Values from experiment

Measurements on Se (amorphous, above the glass transition, 331 K) yield a microindentation hardness of 11 kgf/mm².
By experiment, one obtains for Mo2B (tetragonal) a microindentation hardness of 2500 kgf/mm².
By experiment, one obtains for CrSi (load 50 g) a microindentation hardness of 1005 kgf/mm².
By experiment, one obtains for Ni7S6 (godlevskite, average, 40-50 g load) a microindentation hardness of 397 kgf/mm².
By experiment, one obtains for NbC (Fm-3m, rock salt (B1)) a microindentation hardness of 2400 kgf/mm².
Measurements on NaCl yield a microindentation hardness of 22.1 kgf/mm².
Measurements on Cu8Bi12S22 (C2/m, hodrushite, average) yield a microindentation hardness of 200 kgf/mm².
Measurements on In0.205Ga0.795As (load 50 g, extrapolated to crack-free impressions) yield a microindentation hardness of 725 kgf/mm².